Researchers measured GdScSb (P4/nmm, CeFeSi type) and found that its magnetic order is antiferromagnetic.
When Fe3Si (ordered cubic) is measured, the magnetic order is ferromagnetic.
Researchers measured Pt2FeCu (tulameenite) and found that its magnetic order is ferromagnetic.
When Fe0.9Cu0.1 (polycrystal, bcc, nanocrystalline, mechanically alloyed metastable solid solution) is measured, the magnetic order is ferromagnetic.